Reported measurements

## Nd2Fe12Si2B (P42/mnm, 4f site, for Nd, 2 K)
Lab-measured results
ordered moment: 3 μB

## Fe3(PO4)2(H2O)8 (C2/m, vivianite, Fe_I site at 0,0,0, for Fe, 4.2 K)
Lab-measured results
ordered moment: 3.46 μB

## UN (Fm-3m, NaCl type, approximate, for U)
Lab-measured results
ordered moment: 0.7 μB

## TbCo2B2C (for Tb, 1.5 K)
Lab-measured results
ordered moment: 7.6 μB

## CoAl0.1Fe1.9O4 (spinel, Fe3+ on octahedral B site, for Fe, 10 K)
Lab-measured results
ordered moment: 4.81 μB

## Nd2CuO4 (tetragonal, average per Cu, well below Neel temperature, for Cu)
Lab-measured results
ordered moment: 0.46 μB

## PuFe2 (Fd-3m, cubic Laves phase (MgCu2 type), for Fe)
Lab-measured results
ordered moment: 1.47 μB

## NdBa2Cu3O6.1 (Cu2 site, for Cu, in the basal plane)
Lab-measured results
ordered moment: 0.81 μB

## Nb2Mn4O9 (ordered corundum, for Mn)
Lab-measured results
ordered moment: 5 μB

## Nd2Co7B3 (P6/mmm, 1a site, for Nd, 2 K)
Lab-measured results
ordered moment: 1.9 μB

## La2CuO4 (orthorhombic, slightly oxygen-deficient, La2CuO4-y, approximate, for Cu)
Lab-measured results
ordered moment: 0.5 μB

## RbVI3 (for V)
Lab-measured results
ordered moment: 1.44 μB

## PdFe (for Fe)
Lab-measured results
ordered moment: 2.9 μB

## Mn27Si47 (possible second-phase effects, for Mn, 4 K)
Lab-measured results
ordered moment: 0.056 μB

## KMnF4 (powder, for Mn, 1.5 K)
Lab-measured results
ordered moment: 2.83 μB

## IrMnSi (Pnma, non-collinear cycloidal magnetic structure, for Mn)
Lab-measured results
ordered moment: 3.8 μB